What is the energy gap of cobalt phosphosulphide? It is approximately 0.4 eV. Lithium zinc phosphide (LiZnP) is known to have an energy gap of 2.04 eV.